Measured properties

composition	refractive index (measured)
KAlSi2O6 (at 589 nm, leucite, birefringent)	1.51
Ni (at 124 nm)	0.95
CdS (at 630 nm, 6mm, along c)	2.48
Mg2SiO4 (at 589 nm, olivine, least principal value)	1.635
Ni2Si (film, at 590.4 nm, polycrystalline film)	2.027
K2Mg(SO4)2(H2O)4 (at 589 nm, leonite, middle principal value)	1.482
NaAlSi3O8 (at 589 nm, monalbite, high-temperature form, middle principal value)	1.528
Pt(NH3)3Br2 (middle principal value)	1.762